Laboratory data

Experiment gives C (cubic (diamond), 298 K) a formation enthalpy of 1.9 kJ/mol.

Experiment gives BaBr2 (orthorhombic) a formation enthalpy of -751 kJ/mol.

Experiments find that OsO2 (tetragonal, 298 K) has a formation enthalpy of -294.6 kJ/mol.

Experiments find that Ce2(SO4)3(H2O)8 (triclinic) has a formation enthalpy of -6448 kJ/mol.

Experiments find that Mn3C (298 K) has a formation enthalpy of -15.1 kJ/mol.

Experiment gives Na2S2O7 (298 K) a formation enthalpy of -1938 kJ/mol.

Experiment gives SrI2(H2O)6 (298 K) a formation enthalpy of -2389 kJ/mol.

Experiments find that Li2BeF4 has a formation enthalpy of -2255.2 kJ/mol.

Experiment gives W5Si3 (tetragonal) a formation enthalpy of -125.6 kJ/mol.

Experiment gives CoCO3 (298 K) a formation enthalpy of -725.1 kJ/mol.

Experiment gives KHF2 (I4/mcm, tetragonal, 298 K) a formation enthalpy of -920.1 kJ/mol.

Experiment gives ZnSe (α, from vapour pressure at 913-1093 K, 298.15 K) a formation enthalpy of -175.2 kJ/mol.

Experiments find that AuSn (hexagonal, 298 K) has a formation enthalpy of -30.5 kJ/mol.

Experiments find that K2PtBr6 (298 K) has a formation enthalpy of -1021.3 kJ/mol.

Experiment gives LiCl (298 K) a formation enthalpy of -408.6 kJ/mol.

Experiment gives NH4NO3 (solid, 288 K) a formation enthalpy of -367.9 kJ/mol.